Experimental results

Pb0.8Sn0.2Te (4.8e+19 carriers per cm³, p-type, 4.9e-4 at.% Ag, Hall, 77 K) by measurement -> hole mobility 370 cm²/(V s)
Al0.62Ga0.38Sb (p-type, 1e17 to 1e18 cm-3, 300 K) by measurement -> hole mobility 264 cm²/(V s)
SnO (p-type TFT channel material) by measurement -> hole mobility 2.4 cm²/(V s)
CdTe (film, 5.2e+10 carriers per cm³, Cl-doped 100 ppm, annealed, near-intrinsic, Hall) by measurement -> hole mobility 22.6 cm²/(V s)
Si (intrinsic (undoped), 300 K) by measurement -> hole mobility 480 cm²/(V s)
GaP (F-43m, zincblende, 77 K) by measurement -> hole mobility 2000 cm²/(V s)
Zn3As2 (tetragonal) by measurement -> hole mobility 17 cm²/(V s)
Mg3Sb2 (trigonal) by measurement -> hole mobility 100 cm²/(V s)
CdTe (ZnS type) by measurement -> hole mobility 50 cm²/(V s)
TiO1.5 (film, 5e+20 carriers per cm³, Hall, 298 K) by measurement -> hole mobility 30 cm²/(V s)
B6P (rhombohedral, 300 K) by measurement -> hole mobility 150 cm²/(V s)
GaSb (1.4e+17 carriers per cm³, undoped p-type, 80 K) by measurement -> hole mobility 2800 cm²/(V s)